Values from experiment

When Al2PO4(OH)3 (augelite) is measured, the density is 2.711 g/cm³.
When CoAs2 (Co-safflorite, monoclinic, 299 K) is measured, the density is 7.477 g/cm³.
Researchers measured Eu (298 K) and found that its density is 5.26 g/cm³.
Researchers measured CuFeSe2 (I-42d, eskebornite, X-ray density) and found that its density is 5.45 g/cm³.
When KAlSi3O8 (P-1, microcline) is measured, the density is 2.567 g/cm³.
When Cu (cubic) is measured, the density is 8.9 g/cm³.
Researchers measured Si3N4 (ceramic, commercial hot-pressed ceramic) and found that its density is 3.16 g/cm³.
When Ca2Al2SiO6(OH)2 (kamaishilite, calculated from X-ray cell) is measured, the density is 2.82 g/cm³.
Researchers measured SiC (beta, theoretical density) and found that its density is 3.21 g/cm³.
Researchers measured ZrO2 (baddeleyite, monoclinic) and found that its density is 5.7 g/cm³.
When Sm (rhombohedral, 293 K) is measured, the density is 7.49 g/cm³.
Researchers measured YAlO3 (Nd-doped) and found that its density is 5.35 g/cm³.
Researchers measured PbFe3PO4SO4(OH)6 (R3m, corkite) and found that its density is 4.295 g/cm³.
When FeAl7(PO4)4(PO3OH)2(OH)8(H2O)16 (matulaite, calculated from X-ray cell) is measured, the density is 2.279 g/cm³.
Researchers measured CdTe (cubic, 300 K) and found that its density is 5.87 g/cm³.
Researchers measured Na3Cd3B(PO4)4 (orthorhombic, calculated from X-ray cell) and found that its density is 3.98 g/cm³.
Researchers measured SiO2 (amorphous, 298 K) and found that its density is 2.195 g/cm³.
Researchers measured SiC (theoretical full density) and found that its density is 3.208 g/cm³.
When CaI2 (288 to 298 K) is measured, the density is 3.96 g/cm³.
Researchers measured GdC2 and found that its density is 6.939 g/cm³.
Researchers measured Al2SiO5 (andalusite, 293 K) and found that its density is 3.2 g/cm³.
Researchers measured Cr2O3 (R-3c, α-Al2O3 type (trigonal), X-ray density) and found that its density is 5.236 g/cm³.
Researchers measured Na2B4O7(H2O)5 (trigonal) and found that its density is 1.88 g/cm³.
Researchers measured C (amorphous, film, diamondlike carbon, sputtered from graphite target, low hydrogen) and found that its density is 2.2 g/cm³.
When KNaCuSi4O10 (P-1, litidionite, measured specific gravity) is measured, the density is 2.75 g/cm³.
When CaMg2Bi2 (P-3m1, Al2CaSi2 type) is measured, the density is 5.8 g/cm³.
Researchers measured CaMg(CO3)2 (powder, dolomite, sorbent powder) and found that its density is 2.83 g/cm³.
When SrSO4 (Pnma, celestite) is measured, the density is 3.961 g/cm³.
When MgCr2O4 (Fd-3m, spinel) is measured, the density is 4.42 g/cm³.
Researchers measured FeSe2 (ferroselite, 298 K) and found that its density is 7.134 g/cm³.
When Ce2SiS5 (monoclinic) is measured, the density is 4.28 g/cm³.
When Li5AlO4 is measured, the density is 2.22 g/cm³.